Experimental results

Measurements on LiNi0.8Co0.09Mn0.1Fe0.01O2 (R-3m, powder, α-NaFeO2 type) yield a unit cell of a = 2.877 Å, c = 14.224 Å.
By experiment, one obtains for LaSrCrO4 (K2NiF4 type) a unit cell of a = 3.84 Å.
By experiment, one obtains for La0.4Pr0.4Sr0.2Ga0.8Mg0.2O2.8 (Pm-3m, powder, cubic perovskite) a unit cell of a = 3.898 Å.
By experiment, one obtains for Cd(NH3)6(BF4)2 (Fm-3m, K2PtCl6 type) a unit cell of a = 11.38 Å.
By experiment, one obtains for PuOBr (P4/nmm, PbFCl type) a unit cell of a = 4.01 Å, c = 7.56 Å.
Measurements on CoSe2 (Pa-3, pyrite type) yield a unit cell of a = 5.866 Å.
Measurements on Ba2ScAlO5 (P63/mmc, alpha) yield a unit cell of a = 5.773 Å, c = 14.53 Å.
By experiment, one obtains for NaAl(PO4)F (lacroixite, monoclinic) a unit cell of a = 6.42 Å.
By experiment, one obtains for KCaAl3Si3O12(H2O)5 (willhendersonite, triclinic cell, Mayen sample) a unit cell of b = 9.23 Å.
Measurements on Y2O3 (monoclinic) yield a unit cell of a = 13.88 Å, b = 3.513 Å, c = 8.629 Å.
By experiment, one obtains for Eu(OH)2(H2O) (orthorhombic) a unit cell of b = 6.197 Å, c = 3.652 Å.
Measurements on SiB6 (orthorhombic, 300 K) yield a unit cell of a = 14.392 Å, b = 18.267 Å, c = 9.885 Å.